Table 5. Band gap of some solids
Material	$E_g$ (eV)
cadmium tetraphosphide (CdP4)	1.0
iridium diphosphide	1.1